Values from experiment

[experimental] TbCu2In (Fm-3m, MnCu2Al type): unit cell = a = 6.615 Å